Reported measurements

When HK4(VO)10(OH)4(PO4)7(H2O)11 (I41/a) is measured, the unit cell is a = 12.136 Å, c = 30.581 Å.
When NbB2 (hexagonal) is measured, the unit cell is c = 3.306 Å.
Researchers measured Mn0.25NbS2 (powder, hexagonal, 293 K) and found that its unit cell is a = 6.67 Å, c = 12.491 Å.
When Cd0.8In0.2Co0.2Cr1.8S4 (Fd-3m, spinel) is measured, the unit cell is a = 10.248 Å.
When Cu2(MoO4)(SeO3) is measured, the unit cell is a = 8.148 Å, b = 9.023 Å, c = 8.392 Å.
Researchers measured Ti2Ag (I4/mmm, MoSi2 type (C11b), converted to the accepted unit cell) and found that its unit cell is a = 2.96 Å, c = 11.85 Å.
Researchers measured TlHg(NO2)3 (cubic perovskite) and found that its unit cell is a = 5.385 Å.
When YbNiO3 (orthorhombic) is measured, the unit cell is a = 5.131 Å, b = 5.496 Å, c = 7.353 Å.
When BaPb0.6Sb0.4O3 (cubic perovskite) is measured, the unit cell is a = 4.254 Å.
Researchers measured Np (orthorhombic) and found that its unit cell is a = 4.72 Å, b = 6.66 Å, c = 4.89 Å.
Researchers measured MnSnF6(H2O)6 (R-3, hexagonal axes) and found that its unit cell is a = 9.83 Å, c = 10.15 Å.
Researchers measured Mg1.2Fe1.6Sn0.2O4 (Fd-3m, spinel, quenched from 900 C) and found that its unit cell is a = 8.424 Å.